Measured properties

Q: What transition pressure has been measured for CsPbI3 (Pnma, orthorhombic Pnma, to monoclinic C2/m, onset on compression; phases coexist to 18.1 GPa)?
A: 6.9 GPa.

Q: What transition pressure has been measured for Fe2O3 (298 K)?
A: 54 GPa.

Q: What transition pressure has been measured for Dy (R-3m, hR9-Sm type, to hP4-La type, 298 K)?
A: 17 GPa.

Task: give the experimental result for AlN (P63mc, wurtzite, to rock-salt structure).
Answer: transition pressure 20 GPa

Task: give the experimental result for Mg (P63/mmc, hcp, to bcc, approximate, 298 K).
Answer: transition pressure 50 GPa

Q: What transition pressure has been measured for LiAlSi2O6 (C2/c, spodumene, C2/c, to P2_1/c structure)?
A: 3.2 GPa.

Q: What transition pressure has been measured for KNO3 (II, to III, 293.2 K)?
A: 0.29 GPa.

Q: What transition pressure has been measured for CsMnO4 (II, to III, 373 K)?
A: 3.8736 GPa.

Task: give the experimental result for MnO2 (P42/mnm, rutile type, to CaF2 type).
Answer: transition pressure 25 GPa

Task: give the experimental result for SiO2 (coesite, to stishovite, 1273 K).
Answer: transition pressure 8.7 GPa

Task: give the experimental result for Ge38Sb8I8 (to amorphous, onset).
Answer: transition pressure 36 GPa

Task: give the experimental result for PrFeO3 (orthorhombic distorted perovskite, first-order volume collapse to non-magnetic high-pressure phase, 300 K).
Answer: transition pressure 42 GPa

Q: What transition pressure has been measured for SmS (Fm-3m, black (NaCl type), to metallic gold phase, isostructural NaCl type, approximate value, 298 K)?
A: 0.65 GPa.

Task: give the experimental result for Bi (Bi II (monoclinic), to Bi III (tetragonal), 298 K).
Answer: transition pressure 2.69 GPa

Task: give the experimental result for AgNO3 (between modifications III and IV, 473 K).
Answer: transition pressure 3.6481 GPa

Q: What transition pressure has been measured for ZnS (pressure calibration fixed point)?
A: 15.5 GPa.

Task: give the experimental result for ZnS (semiconductor to metallic phase, 298 K).
Answer: transition pressure 15 GPa

Task: give the experimental result for SiO2 (quartz, to amorphous, under shock compression).
Answer: transition pressure 36 GPa

Q: What transition pressure has been measured for Fe (bcc, to hexagonal epsilon-Fe)?
A: 16 GPa.

Task: give the experimental result for HfO2 (Pbca, orthorhombic I, to orthorhombic II, 298 K).
Answer: transition pressure 26 GPa

Q: What transition pressure has been measured for Sb (R-3m, hR2-As type, to body-centred monoclinic incommensurate host-guest structure)?
A: 8.2 GPa.

Task: give the experimental result for GaN (P63mc, wurtzite, to rock salt, onset on compression).
Answer: transition pressure 52.2 GPa

Task: give the experimental result for HgSe (distorted zincblende, to cinnabar, alternative sequence, 298 K).
Answer: transition pressure 2.4 GPa

Task: give the experimental result for AgNO3 (between modifications I and II, 391.9 K).
Answer: transition pressure 0.4903 GPa

Task: give the experimental result for TlNO3 (between phases II and III, 398.5 K).
Answer: transition pressure 0.7845 GPa

Q: What transition pressure has been measured for Nd (c (cubic close-packed), to hR24)?
A: 17 GPa.

Q: What transition pressure has been measured for ScH3 (hcp, to fcc)?
A: 30 GPa.

Task: give the experimental result for InTaO4 (P2/c, wolframite, to post-wolframite, approximate).
Answer: transition pressure 15 GPa

Q: What transition pressure has been measured for BaTiO3 (tetragonal perovskite, to cubic)?
A: 2 GPa.

Q: What transition pressure has been measured for CdAl2Se4 (I-4, defect chalcopyrite, to disordered NaCl-type structure, from vanishing of Raman spectrum)?
A: 9.6 GPa.

Q: What transition pressure has been measured for MnO (Fm-3m, B1, under shock loading, to high-pressure phase, possibly B2)?
A: 90 GPa.

Q: What transition pressure has been measured for SmH3 (hexagonal, onset, approximate, to structure with cubic close-packed metal atoms, 298 K)?
A: 2 GPa.